Experimental results

By experiment, one obtains for Na2Ca2(SiO3)3 (at 589 nm, least principal value) a refractive index of 1.596. By experiment, one obtains for LiAlSi2O6 (at 589 nm, spodumene, greatest principal value) a refractive index of 1.681. By experiment, one obtains for HCaAsO4(H2O)3 (at 589 nm, least principal value) a refractive index of 1.513. Measurements on Cs4CdCl6 (at 589 nm, greatest principal value) yield a refractive index of 1.748. Measurements on CuSO4(H2O)5 (P-1, at 589 nm, chalcanthite, greatest principal value) yield a refractive index of 1.5443. By experiment, one obtains for CaAl2Si2O8 (P21212, at 589 nm, orthorhombic, middle principal value) a refractive index of 1.58. Measurements on Gd2(MoO4)3 (at 1064 nm, middle principal value) yield a refractive index of 1.8145. By experiment, one obtains for K2Mg2(SO4)3 (at 589 nm, langbeinite) a refractive index of 1.5347. Measurements on NaAl(SiO3)2 (at 589 nm, greatest principal value) yield a refractive index of 1.667. By experiment, one obtains for ZnGeP2 (n_infinity, electronic long-wavelength limit, in the basal plane) a refractive index of 3.121. By experiment, one obtains for ZnSe (at 10600 nm, cubic) a refractive index of 2.39. By experiment, one obtains for KFe3AlSi3O10(OH)2 (at 589 nm, annite, single index listed) a refractive index of 1.68. Measurements on SiO2 (amorphous, at 3706.7 nm, fused silica, 300 K) yield a refractive index of 1.3994. By experiment, one obtains for TiO2 (P42/mnm, rutile) a refractive index of 2.65. Measurements on YbOF (at 589 nm, orthorhombic) yield a refractive index of 1.78. Measurements on Si (film, infrared, within transparent range 1.1-10 um) yield a refractive index of 3.5.